Laboratory data

Os (in the basal plane, 800 K) by measurement -> linear thermal expansion coefficient 5.7 10⁻⁶/K
TiO2 (I41/amd, anatase, along c, 298 K) by measurement -> linear thermal expansion coefficient 7.6 10⁻⁶/K
LiB3O5 (powder, orthorhombic, along b, 323 K) by measurement -> linear thermal expansion coefficient 34 10⁻⁶/K
Al0.9957Mo0.0043 (rapidly quenched foil, 1.5 wt% Mo, 673 K) by measurement -> linear thermal expansion coefficient 21 10⁻⁶/K
CsI by measurement -> linear thermal expansion coefficient 48 10⁻⁶/K
C (Fd-3m, diamond, CVD diamond) by measurement -> linear thermal expansion coefficient 2 10⁻⁶/K
Mn (β, 300 K) by measurement -> linear thermal expansion coefficient 26 10⁻⁶/K
GeSe4 (amorphous) by measurement -> linear thermal expansion coefficient 25 10⁻⁶/K
LiAlSi2O6 (beta spodumene) by measurement -> linear thermal expansion coefficient 0.9 10⁻⁶/K
Mo (electrode-grade molybdenum, 293 K) by measurement -> linear thermal expansion coefficient 5.3 10⁻⁶/K
Yb (α, 297 K) by measurement -> linear thermal expansion coefficient 26 10⁻⁶/K
GaAs (F-43m, zincblende, 300 K) by measurement -> linear thermal expansion coefficient 6.6 10⁻⁶/K
SiO2 (amorphous, 193 to 273 K) by measurement -> linear thermal expansion coefficient 0.22 10⁻⁶/K
Cr2AlC by measurement -> linear thermal expansion coefficient 13 10⁻⁶/K
Pu (ε, 748 to 910 K) by measurement -> linear thermal expansion coefficient 25 10⁻⁶/K
Mg2Si2O6 (orthoenstatite, mean from room temperature, along a) by measurement -> linear thermal expansion coefficient 11 10⁻⁶/K
Mg2Si2O6 (orthoenstatite, mean from room temperature, along c) by measurement -> linear thermal expansion coefficient 16 10⁻⁶/K
SiC (F-43m, 3C) by measurement -> linear thermal expansion coefficient 4.2 10⁻⁶/K
CaO (273 to 973 K) by measurement -> linear thermal expansion coefficient 14 10⁻⁶/K
InAs by measurement -> linear thermal expansion coefficient 4.7 10⁻⁶/K
Al2O3 (R-3c, corundum, along a) by measurement -> linear thermal expansion coefficient 6.9 10⁻⁶/K
Cu (on heating, engineering design value) by measurement -> linear thermal expansion coefficient 16 10⁻⁶/K
Si (Fd-3m, diamond, 600 K) by measurement -> linear thermal expansion coefficient 3.9 10⁻⁶/K
Si3N4 (P63/m, β, mean coefficient) by measurement -> linear thermal expansion coefficient 3.6 10⁻⁶/K